Reported measurements

According to lab measurements, ZrMn2H3 (P63/mmc, C14, for H, 160 to 400 K) has an activation energy of diffusion of 150 meV.

In the laboratory, Cu (dilute concentration, for H) shows an activation energy of diffusion of 403 meV.

According to lab measurements, TiCr1.8H2.58 (Fd-3m, C15, for H, 180 to 280 K) has an activation energy of diffusion of 250 meV.

In the laboratory, TiFeH (for H) shows an activation energy of diffusion of 500 meV.

According to lab measurements, LaNi5.3H6 (β, for H, 150 to 220 K) has an activation energy of diffusion of 220 meV.

According to lab measurements, Ta (Im-3m, bcc, above 270 K, for H) has an activation energy of diffusion of 140 meV.

According to lab measurements, Nb (low-temperature branch, for H, 30 to 60 K) has an activation energy of diffusion of 65 meV.